{"formula": "CuFe2O4 (ceramic, bulk sputtering target, 298 K)", "source": "lab-measured", "saturation moment per atom [μB]": 0.214}
{"formula": "Co (bulk value)", "source": "lab-measured", "saturation moment per atom [μB]": 1.73}
{"formula": "NpN (Fm-3m, NaCl type, extrapolated to 0 K)", "source": "lab-measured", "saturation moment per atom [μB]": 0.7}
{"formula": "Co0.966W0.034 (10 wt% W, extrapolated to 0 K from 23 C, 0 K)", "source": "lab-measured", "saturation moment per atom [μB]": 1.54}
{"formula": "Ni0.75Mn0.25 (atomically ordered)", "source": "lab-measured", "saturation moment per atom [μB]": 1.02}
{"formula": "NiFe2O4 (spinel)", "source": "lab-measured", "saturation moment per atom [μB]": 0.329}
{"formula": "Dy0.48Er0.32Gd0.2Co2 (F-43m, polycrystal, cubic C15 superstructure, from 14 T data, not fully saturated, 4.2 K)", "source": "lab-measured", "saturation moment per atom [μB]": 1.97}
{"formula": "Co (cubic, absolute saturation, 0 K)", "source": "lab-measured", "saturation moment per atom [μB]": 1.745}
{"formula": "Gd (from saturation magnetization)", "source": "lab-measured", "saturation moment per atom [μB]": 7.55}
{"formula": "Co (film, fcc, 9 Å film between Cu layers, 298 K)", "source": "lab-measured", "saturation moment per atom [μB]": 1.78}
{"formula": "Eu3Fe5O12 (Ia-3d, garnet)", "source": "lab-measured", "saturation moment per atom [μB]": 0.139}
{"formula": "GdFe1.5Al0.5", "source": "lab-measured", "saturation moment per atom [μB]": 1.62}